## Ag (wire, 293 K)
Experimental results
resistivity: 1.64 μΩ cm

## Be (298 K)
Experimental results
resistivity: 4.266 μΩ cm

## Pb (annealed, 273 K)
Experimental results
resistivity: 19.9 μΩ cm

## Ag0.899Pd0.101
Experimental results
resistivity: 5.9 μΩ cm